composition	unit cell (measured)
Li2SiO3	a = 9.392 Å, b = 5.397 Å, c = 4.66 Å
SrPd2Sb2 (I4/mmm, high-temperature form, ThCr2Si2 type)	a = 4.588 Å, c = 10.737 Å
K5Te3 (I4/m)	a = 13.742 Å, c = 6.364 Å
Fe2CuO4 (tetragonal spinel, pseudocubic spinel cell, 298 K)	a = 8.22 Å, c = 8.7 Å
V2O5 (orthorhombic)	a = 11.51 Å, b = 4.369 Å, c = 3.563 Å
GeNb4S8 (6H-NbS2 sublattice, hexagonal)	a = 3.339 Å, c = 37.326 Å
CaFe2As1.9P0.1 (I4/mmm, ThCr2Si2 type)	a = 3.9 Å, c = 11.65 Å
ZnLu2S4 (olivine type)	c = 6.246 Å